[measured] Ga2O3 (P63mc, ε, hexagonal): unit cell = a = 2.904 Å
[measured] KNbO3 (orthorhombic perovskite, 298 K): unit cell = a = 5.697 Å, b = 3.971 Å, c = 5.722 Å
[measured] TiSi2 (C54): unit cell = a = 8.269 Å, b = 4.798 Å, c = 8.553 Å
[measured] FeSn2 (I4/mcm, CuAl2 type): unit cell = a = 6.539 Å, c = 5.311 Å